Measured properties

Q: What bond length has been measured for NaNO2 (for Na-N, 423 K)?
A: 2.617 Å.

Q: What bond length has been measured for Sr (Im-3m, γ (bcc), phase stable above 878 K, for Sr-Sr)?
A: 4.22 Å.

Q: What bond length has been measured for Eu80Au20 (amorphous, asymmetric line shape analysis, for Au-Eu, 50 K)?
A: 3.4 Å.

Task: give the experimental result for CuAl6(OH)8(PO4)4(H2O)4 (turquoise, to OH, other two of four square-planar bonds, for Cu-O).
Answer: bond length 2.11 Å

Task: give the experimental result for Y3Fe5O12 (Ia-3d, garnet, tetrahedral d-site Fe, for Fe-O).
Answer: bond length 1.88 Å

Q: What bond length has been measured for CuI (marshite, for Cu-I)?
A: 2.62 Å.

Q: What bond length has been measured for MgO (mean M-X distance, for Mg-O)?
A: 2.105 Å.

Task: give the experimental result for NH4VO3 (mean metal-ligand distance, 4-coordinate, for V-O).
Answer: bond length 1.73 Å

Task: give the experimental result for MoB2 (P6/mmm, AlB2 type, for Mo-B).
Answer: bond length 2.35 Å

Task: give the experimental result for (Na2O)1.29(Al2O3)11 (P63/mmc, beta alumina, mean, tetrahedral Al(3) spacer site, for Al-O).
Answer: bond length 1.75 Å

Q: What bond length has been measured for Ti3Sb (I4/mcm, tetragonal, for Ti-Sb)?
A: 2.755 Å.

Q: What bond length has been measured for As (hR2, within double layers, for As-As)?
A: 2.51 Å.

Q: What bond length has been measured for S (α-S8, for S-S)?
A: 2.037 Å.

Q: What bond length has been measured for Pd17Se15 (cP64, Pd(1) octahedral site to Se(1), for Pd-Se)?
A: 2.58 Å.

Task: give the experimental result for BiF3 (Pnma, YF3 type, average over 8 neighbours, for Bi-F).
Answer: bond length 2.38 Å

Task: give the experimental result for K (for K-K, 5 K).
Answer: bond length 4.525 Å

Task: give the experimental result for HfO2 (monoclinic, bond Ia of HfO7 polyhedron, for Hf-O).
Answer: bond length 2.031 Å

Q: What bond length has been measured for MnTe2 (for Te-Te)?
A: 2.75 Å.

Task: give the experimental result for Rb2Cr2O7 (P21/c, P2_1/n form, bridging Cr-O, for Cr-O).
Answer: bond length 1.796 Å

Task: give the experimental result for YBa2Cu3O6.66 (orthorhombic, Cu1-O4 (apical) bond, for Cu-O, 298 K).
Answer: bond length 1.841 Å

Q: What bond length has been measured for HfSe2 (CdX2 type, for Hf-Se)?
A: 2.66 Å.

Task: give the experimental result for Mg2Al4Si5O18 (Cccm, cordierite, mean of MgO6 octahedron, for Mg-O).
Answer: bond length 2.11 Å

Q: What bond length has been measured for KH2PO4 (I-42d, shorter of two K-O distances, for K-O)?
A: 2.828 Å.

Q: What bond length has been measured for Ne (solid, for Ne-Ne)?
A: 3.156 Å.